composition, source, formation enthalpy [kcal/mol]
CeAl2 (298 K), measured, -42